Laboratory data

InN (atomization energy per formula unit) was studied experimentally, and its cohesive energy equals 163.2 kcal/mol.
As measured, Sb is found to have a cohesive energy of 62.7 kcal/mol.
As measured, Cu (Fm-3m, fcc) is found to have a cohesive energy of 81 kcal/mol.
As measured, Be (atomization enthalpy at 298.15 K, 298.15 K) is found to have a cohesive energy of 77.9 kcal/mol.
As measured, Cd (enthalpy of formation of gaseous atoms, 298 K) is found to have a cohesive energy of 27 kcal/mol.
As measured, Cd (heat of atomization) is found to have a cohesive energy of 26.97 kcal/mol.
Mo (heat of formation of gaseous atoms) was studied experimentally, and its cohesive energy equals 159 kcal/mol.
As measured, Mg (heat of sublimation at 0 K, 0 K) is found to have a cohesive energy of 36.56 kcal/mol.
As (enthalpy of atomization at 298.15 K, 298 K) was studied experimentally, and its cohesive energy equals 69 kcal/mol.
Sm (R-3m, rhombohedral, heat of sublimation at 25 C, 298 K) was studied experimentally, and its cohesive energy equals 49.257 kcal/mol.
As measured, Ag (standard enthalpy of formation of gaseous atoms) is found to have a cohesive energy of 68 kcal/mol.
As measured, In (standard enthalpy of atomisation, not 0 K, 298 K) is found to have a cohesive energy of 58.2 kcal/mol.
Ni (heat of atomization at 298 K, 298 K) was studied experimentally, and its cohesive energy equals 102.8 kcal/mol.
As measured, Ba (enthalpy of atomisation at 298 K, 298.15 K) is found to have a cohesive energy of 43 kcal/mol.
As measured, NaF is found to have a cohesive energy of 181.8 kcal/mol.
Mg (sublimation heat at 0 K with zero-point energy added, 0 K) was studied experimentally, and its cohesive energy equals 36.2 kcal/mol.
As measured, Pt (Fm-3m, fcc, latent heat of sublimation) is found to have a cohesive energy of 135 kcal/mol.
CdO (Fm-3m, rock salt) was studied experimentally, and its cohesive energy equals 147.5 kcal/mol.
As measured, Cs2O (298 K) is found to have a cohesive energy of 179 kcal/mol.
Gd (heat of vaporization at 298 K, 298 K) was studied experimentally, and its cohesive energy equals 95.3 kcal/mol.
As measured, Yb (enthalpy of atomisation at 298 K, 298 K) is found to have a cohesive energy of 36.35 kcal/mol.
As measured, Tl (enthalpy of atomisation at 298 K, 298 K) is found to have a cohesive energy of 43 kcal/mol.
As measured, Zr (heat of atomization, 300 K) is found to have a cohesive energy of 146 kcal/mol.
As measured, SrO (Fm-3m, rock salt) is found to have a cohesive energy of 239.8 kcal/mol.